According to lab measurements, Al2SiO4F2 (topaz) has a Knoop hardness of 1250 kgf/mm². According to lab measurements, GaAs has a Knoop hardness of 710 kgf/mm². In the laboratory, W (Im-3m, (110) face, bcc, along [1-10]) shows a Knoop hardness of 337 kgf/mm². According to lab measurements, Al2O3 (R-3c, corundum, ruby, 0.05 wt% Cr2O3, 298 K) has a Knoop hardness of 2000 kgf/mm². In the laboratory, LiF shows a Knoop hardness of 102 kgf/mm². In the laboratory, NiTi (polycrystal, 100 g load, annealed, nominal composition, large elastic recovery) shows a Knoop hardness of 120 kgf/mm². In the laboratory, SiB6 (orthorhombic) shows a Knoop hardness of 3300 kgf/mm². In the laboratory, Ag shows a Knoop hardness of 47 kgf/mm². According to lab measurements, KCl has a Knoop hardness of 9 kgf/mm². In the laboratory, UBe13 (approximate value, 298 K) shows a Knoop hardness of 1300 kgf/mm². According to lab measurements, Al2O3 (ceramic, 1 kg load, density 3.90 g/cm3) has a Knoop hardness of 1440 kgf/mm². According to lab measurements, ZrO2 (ceramic, tetragonal, 100 g load) has a Knoop hardness of 1600 kgf/mm². According to lab measurements, CuBr has a Knoop hardness of 21 kgf/mm². According to lab measurements, SiO2 (amorphous, fused silica) has a Knoop hardness of 500 kgf/mm². In the laboratory, Y3Al5O12 (Ia-3d, garnet) shows a Knoop hardness of 1350 kgf/mm². In the laboratory, Ni (polycrystal, annealed, industrial purity) shows a Knoop hardness of 125 kgf/mm². According to lab measurements, Fe3C (cementite, 25 g load, microconstituent in pearlitic white cast iron) has a Knoop hardness of 1720 kgf/mm². In the laboratory, VC ((001) face, along [1-10], 623 K) shows a Knoop hardness of 1140 kgf/mm². In the laboratory, AlAs (zincblende, 300 K) shows a Knoop hardness of 505 kgf/mm². In the laboratory, Ge (300 K) shows a Knoop hardness of 780 kgf/mm². According to lab measurements, Cu (polycrystal, 100 g load, vacuum-annealed) has a Knoop hardness of 27.3 kgf/mm². In the laboratory, Nb (Im-3m, (110) face, bcc, along [001]) shows a Knoop hardness of 81 kgf/mm². According to lab measurements, W2C (100 g load) has a Knoop hardness of 2150 kgf/mm². According to lab measurements, BeO ((11-22) face) has a Knoop hardness of 900 kgf/mm².